{"formula": "Ta (273 to 373 K)", "source": "measured", "resistivity [μΩ cm]": 15}
{"formula": "K (Im-3m, bcc, 293 to 298 K)", "source": "measured", "resistivity [μΩ cm]": 7.5}